According to lab measurements, Sm3Fe24.0Cr5.0H4.2 (C2/m, powder) has a density of 7.73 g/cm³.
In the laboratory, KMgSO4Cl(H2O)3 (kainite, monoclinic) shows a density of 2.131 g/cm³.
In the laboratory, AgGaSe2 (298 K) shows a density of 5.7 g/cm³.
According to lab measurements, K2Mg2(SO4)3 (P213, langbeinite) has a density of 2.83 g/cm³.
According to lab measurements, Pb2Cu(CrO4)(PO4)(OH) (vauquelinite) has a density of 6.02 g/cm³.
According to lab measurements, K4Pb6(PO4)4(SeO4)2 (hexagonal, directly measured) has a density of 5.54 g/cm³.
According to lab measurements, EuB6 (300 K) has a density of 4.91 g/cm³.
According to lab measurements, Ce has a density of 6.668 g/cm³.